Laboratory data

Bi2MoO6 (γ, koechlinite) was studied experimentally, and its unit cell equals b = 16.218 Å.
As measured, Pb2(UO2)5O6(OH)2(H2O)4 (sayrite) is found to have a unit cell of a = 10.704 Å, b = 6.96 Å, c = 14.533 Å.
As measured, Yb4S3(Si2O7) (tetragonal structure) is found to have a unit cell of a = 11.543 Å, c = 13.322 Å.
ThOS (P4/nmm, PbFCl type) was studied experimentally, and its unit cell equals a = 3.96 Å, c = 6.73 Å.
As measured, Tl2GeTe5 (tetragonal) is found to have a unit cell of a = 8.243 Å, c = 14.917 Å.
As measured, HBO2 (monoclinic β, P21/a setting) is found to have a unit cell of b = 8.842 Å.
As measured, Ti0.8Os0.2 (Im-3m, bcc) is found to have a unit cell of a = 3.19 Å.
As measured, LaC2 (I4/mmm, C11_a) is found to have a unit cell of c = 6.58 Å.